formula & method & diffusion prefactor D0 [cm²/s] \\
\hline
NaCl (for Cl) & experiment & 110 \\
Be (P63/mmc, hcp, for Be, in the basal plane, 826 to 1297 K) & experiment & 0.18 \\
Si (intrinsic diffusion, with Q = 3.70 eV, for B) & experiment & 5.1 \\
NaAl11O17 (β-alumina, for Na, in the basal plane, 473 to 673 K) & experiment & 0.00024 \\
Fe0.9848Mo0.0152 (14C tracer, for C, 773 to 1073 K) & experiment & 20 \\
Si (for Co, 973 to 1573 K) & experiment & 0.002 \\
SiO2 (amorphous, for P) & experiment & 0.186 \\
Ag0.9982Sn0.0018 (polycrystal, for Ag, 973 to 1123 K) & experiment & 0.13 \\
Ca0.67Na0.33Al1.67Si2.33O8 (plagioclase, in air, for Dy, along perpendicular to [010]) & experiment & 71 \\
Ti (Im-3m, β, above about 1200 C, for Zr) & experiment & 0.0047 \\
Fe (Fm-3m, γ, for C) & experiment & 0.21 \\
Ge (for Ge, 1023 to 1156 K) & experiment & 32 \\